Reported measurements

Q: What standard entropy has been measured for UO2Cl2 (orthorhombic, 298 K)?
A: 151 J/(mol K).

Q: What standard entropy has been measured for FeO?
A: 58.5 J/(mol K).

Q: What standard entropy has been measured for MgSO4(H2O)6 (298 K)?
A: 347.9 J/(mol K).

Task: give the experimental result for Ca2Mg5Si8O22(OH)2 (298 K).
Answer: standard entropy 548.9 J/(mol K)

Task: give the experimental result for CuSO4(H2O).
Answer: standard entropy 146 J/(mol K)

Q: What standard entropy has been measured for As2O3 (monoclinic (claudetite), 298 K)?
A: 117 J/(mol K).

Q: What standard entropy has been measured for Ca3Al2O6?
A: 205.8 J/(mol K).

Q: What standard entropy has been measured for FeO (cubic)?
A: 61 J/(mol K).